## (NH4)2SO4 (visible region)
Experimental results
refractive index: 1.5